Measured properties

Experiments find that V2O3 has a formation enthalpy of -1226.7 kJ/mol.

Experiments find that Cu(NO3)2 (298 K) has a formation enthalpy of -303 kJ/mol.

Experiment gives OsP2 (orthorhombic, 298 K) a formation enthalpy of -152.3 kJ/mol.

Experiments find that KBr (298 K) has a formation enthalpy of -392 kJ/mol.

Experiment gives MoO2 (nonstoichiometric compound, 298 K) a formation enthalpy of -583.7 kJ/mol.

Experiment gives Cu2Mg (298 K) a formation enthalpy of -33.55 kJ/mol.

Experiments find that MnCO3 (298 K) has a formation enthalpy of -895.4 kJ/mol.

Experiments find that SnI2 (298 K) has a formation enthalpy of -143 kJ/mol.

Experiments find that Cu2S (298 K) has a formation enthalpy of -82.01 kJ/mol.

Experiments find that Ni3Sn2 (298 K) has a formation enthalpy of -157 kJ/mol.

Experiment gives CaAl4Si2O10(OH)2 (margarite, 298 K) a formation enthalpy of -6217 kJ/mol.

Experiments find that InAs (F-43m, zincblende, 300 K) has a formation enthalpy of -57.7 kJ/mol.

Experiment gives NiTi (Pm-3m, B2, 298.15 K) a formation enthalpy of -67.7 kJ/mol.

Experiment gives CoS (hexagonal) a formation enthalpy of -85 kJ/mol.

Experiment gives NaClO3 (298 K) a formation enthalpy of -358.2 kJ/mol.

Experiments find that TiB2 (hexagonal) has a formation enthalpy of -305 kJ/mol.

Experiments find that YRh (298 K) has a formation enthalpy of -152 kJ/mol.

Experiments find that CrSi (cubic, 298 K) has a formation enthalpy of -54.8 kJ/mol.

Experiments find that Cr3C2 (orthorhombic, 298 K) has a formation enthalpy of -85.4 kJ/mol.

Experiments find that Be3B2O6 (298 K) has a formation enthalpy of -3105 kJ/mol.

Experiment gives MgO (Fm-3m, periclase, coarse crystalline, 298 K) a formation enthalpy of -601.7 kJ/mol.

Experiment gives ThOI2 (298 K) a formation enthalpy of -955 kJ/mol.

Experiments find that MgF2 (sellaite, 298.15 K) has a formation enthalpy of -1102 kJ/mol.

Experiment gives FeCr2O4 (298 K) a formation enthalpy of -1461.5 kJ/mol.